Experimental results

Sb (rhombohedral, from specific heat between θ/2 and θ, calorimetric) | measured | Debye temperature 210 K
Te (low-temperature limit, calorimetric) | measured | Debye temperature 152 K
Fe (from specific heat between 1/3 and 2/3 of theta; very uncertain, magnetic part hard to separate, calorimetric) | measured | Debye temperature 355 K
Sn | measured | Debye temperature 205 K
TlCl (Pm-3m, CsCl type, Hill average from single-crystal constants, elastic, 300 K) | measured | Debye temperature 125.6 K
Os (P63/mmc, hcp, 0 K) | measured | Debye temperature 500 K
CdS (P63mc, wurtzite, 0 K) | measured | Debye temperature 219 K
SiC (F-43m, 3C) | measured | Debye temperature 1122 K
NbNi2Sn (Fm-3m, Heusler) | measured | Debye temperature 206 K
Fe (from heat capacity at moderate temperatures, calorimetric) | measured | Debye temperature 460 K
Na0.52WO3 (cubic, Hill average of single-crystal elastic constants, elastic, 521 K) | measured | Debye temperature 604.5 K
Sb | measured | Debye temperature 240 K
MgO (effective value at T near half the Debye temperature, calorimetric) | measured | Debye temperature 800 K
VB2 (low temperature, acoustic modes only convention, calorimetric) | measured | Debye temperature 693 K
Co (0 K) | measured | Debye temperature 452 K
Fe (moderate-temperature value) | measured | Debye temperature 420 K